[measured] Ga2MnNi (cubic austenite): unit cell = a = 5.84 Å
[measured] Al2SiO5 (sillimanite, 298 K): unit cell = a = 7.488 Å, c = 5.777 Å
[measured] Lu (P63/mmc, hcp): unit cell = a = 3.505 Å, c = 5.553 Å
[measured] Sm1.85Ce0.15CuO4 (I4/mmm, T', slightly oxygen deficient (O4-y)): unit cell = a = 3.922 Å, c = 11.909 Å
[measured] Li2ZrF6 (hexagonal): unit cell = a = 4.98 Å, c = 4.66 Å
[measured] BiCa4V3O13 (P63, apatite): unit cell = a = 9.819 Å
[measured] SrB2O4 (I (orthorhombic)): unit cell = a = 6.589 Å, b = 12.018 Å, c = 4.337 Å
[measured] KBiS2 (LiFeO2 type (NaCl superstructure or random)): unit cell = a = 6.04 Å
[measured] CrAl2S4 (Fd-3m, spinel): unit cell = a = 9.914 Å
[measured] CaTiO3 (orthorhombic perovskite, phase below 600 C): unit cell = a = 5.37 Å, b = 7.64 Å, c = 5.44 Å
[measured] CuInS2 (I-42d, chalcopyrite): unit cell = a = 5.514 Å
[measured] Ba2Cr4GeSe10 (triclinic): unit cell = a = 7.13 Å, b = 9.581 Å, c = 12.778 Å
[measured] Zn3P2 (P42/nmc, D5_9 type): unit cell = a = 8.12 Å, c = 11.47 Å
[measured] CuFe2O4 (tetragonally distorted spinel, pseudo-cubic spinel cell, 298 K): unit cell = a = 8.24 Å, c = 8.68 Å
[measured] Ti2Nb10O29 (orthorhombic): unit cell = a = 28.5 Å, b = 3.805 Å, c = 20.51 Å
[measured] Na3Sc2(PO4)3 (R-3c, γ, NASICON type): unit cell = a = 8.949 Å, c = 22.23 Å
[measured] Rb2ZrF6 (hexagonal): unit cell = a = 6.16 Å, c = 4.82 Å
[measured] Cs2CuCl4 (orthorhombic): unit cell = a = 9.769 Å, b = 7.607 Å, c = 12.381 Å
[measured] AlSi5N7O (β): unit cell = c = 2.929 Å
[measured] Cs3Sb (Fd-3m): unit cell = a = 9.128 Å
[measured] Be2SiO4: unit cell = a = 12.46 Å, c = 8.24 Å
[measured] RbYSiS4 (orthorhombic): unit cell = a = 6.338 Å, b = 6.596 Å, c = 16.887 Å
[measured] NiO (cubic, 273 K): unit cell = a = 4.17 Å
[measured] TaSi2 (P6222, C40): unit cell = a = 4.78 Å, c = 6.56 Å